Experimental results

| formula | reflectance [%], measured |
|---|---|
| Hg3(CO3)(OH)(H2O)2 (Pbca, at 589 nm, peterbaylissite, R2, higher of two polarised values, in air) | 11.5 |